Values from experiment

Researchers measured Co and found that its Debye temperature is 401 K. Researchers measured PdSc (Pm-3m, CsCl type, extrapolated to 0 K, calorimetric) and found that its Debye temperature is 310 K. Researchers measured YCo12B6 (fit over 50-250 K, calorimetric) and found that its Debye temperature is 580 K. When Gd (calorimetric, 0 K) is measured, the Debye temperature is 170 K. Researchers measured Rh (mostly from very low temperature heat capacity, calorimetric) and found that its Debye temperature is 480 K. Researchers measured Ag (from T^3 law at very low T, calorimetric) and found that its Debye temperature is 225 K. When C70 (fullerite, low-temperature monoclinic, from T^3 law below 8 K, intermolecular modes, calorimetric) is measured, the Debye temperature is 70 K. Researchers measured AgBr (Fm-3m, NaCl type, diffraction, 298 K) and found that its Debye temperature is 131 K. Researchers measured La1.85Sr0.15CuO4 (nominal oxygen content, calorimetric) and found that its Debye temperature is 430 K. Researchers measured Th (calorimetric, 0 K) and found that its Debye temperature is 170 K. Researchers measured Sn (white) and found that its Debye temperature is 178 K. Researchers measured LaFe4Sb12 (filled skutterudite, framework atoms (Fe, Sb) only, Debye model applied to room-temperature Uiso, diffraction, 298 K) and found that its Debye temperature is 331 K. Researchers measured Cu (from elastic constants at ordinary temperatures, elastic) and found that its Debye temperature is 341 K. Researchers measured SiO2 (amorphous, calculated from average sound velocity, elastic) and found that its Debye temperature is 494 K. When Zr (Debye fit near T = 0.3 theta, calorimetric) is measured, the Debye temperature is 240 K. When La1.85Ca0.15CuO4 (ceramic, calorimetric) is measured, the Debye temperature is 450 K. When Cd (average value) is measured, the Debye temperature is 165 K. When InSb is measured, the Debye temperature is 207 K. Researchers measured Cu (from low-temperature T^3 limit, calorimetric) and found that its Debye temperature is 345 K. Researchers measured Ta (resistivity) and found that its Debye temperature is 210 K. When Al (low-temperature limit, calorimetric) is measured, the Debye temperature is 426 K. When Sc (at 0 K) is measured, the Debye temperature is 346.7 K. Researchers measured Cu (fcc, 298 K) and found that its Debye temperature is 310 K. When Mn (Debye fit to heat capacity where Cv is about half the Dulong-Petit value, calorimetric) is measured, the Debye temperature is 400 K.